The energy gap of LaCu₅ is 0 eV, as it is metallic. Copper zinc silicon selenide (Cu₂ZnSiSe₄) (E_g = 2.2 eV) is a semiconductor.